Experimental results

Researchers measured HgTe (F-43m, zinc blende, 4.2 K) and found that its gap (negative if inverted) is -0.3 eV.
Researchers measured HgSe (F-43m, zinc blende, 0 K) and found that its gap (negative if inverted) is -0.22 eV.
When HgTe (298 K) is measured, the gap (negative if inverted) is -0.14 eV.